Laboratory data

composition	magnetic order (measured)
GdMo6Se8	antiferromagnetic